composition	unit cell (experimental)
K(UO2)(AsO4)(H2O)3 (abernathyite, pseudo-cell P4/nmm, Z = 2)	a = 7.17 Å, c = 9.08 Å
ErVO3 (orthorhombic)	a = 5.256 Å, b = 5.581 Å, c = 7.559 Å
Pb5(PO4)3Cl (apatite)	a = 9.97 Å, c = 7.32 Å
BaBi2Ta2O9 (I4/mmm, Aurivillius, m = 2, 298 K)	a = 3.926 Å, c = 25.587 Å
ThN (Fm-3m, B1 (NaCl))	a = 5.155 Å
Cd2InTe3I (F-43m, defect zinc blende)	a = 6.346 Å
NdMnO3 (orthorhombic, Pbnm setting)	a = 5.38 Å, b = 5.854 Å, c = 7.557 Å
AsCr0.5V0.5 (MnP type, 293 K)	a = 5.724 Å, b = 3.382 Å, c = 6.25 Å